## H2O (hexagonal ice, 257 K)
Experimental results
elastic constant C13: 5.9 GPa

## ZnO (P63mc, wurtzite)
Experimental results
elastic constant C13: 105 GPa

## SrMoO4
Experimental results
elastic constant C13: 44.36 GPa

## BeO (bromellite)
Experimental results
elastic constant C13: 88.4 GPa

## SiO2 (β quartz, 873 K)
Experimental results
elastic constant C13: 32 GPa

## In (tetragonal)
Experimental results
elastic constant C13: 40.51 GPa

## Sr0.5Ba0.5Nb2O6 (tetragonal (4mm))
Experimental results
elastic constant C13: 35.5 GPa

## B5.6C (298 K)
Experimental results
elastic constant C13: 63.51 GPa